Laboratory data

Measurements on CdSe0.3Te0.7 (approximate composition) yield a band gap of 1.4 eV.
By experiment, one obtains for Bi0.5In0.5TaO4 a band gap of 2.71 eV.